Values from experiment

[measured] Pb0.95La0.05(Zr0.5Ti0.5)0.9875O3 (ceramic, tetragonal perovskite, single-domain spontaneous value, not remanent): spontaneous polarisation = 65 μC/cm²
[measured] Co3B7O13I (boracite): spontaneous polarisation = 1.5 μC/cm²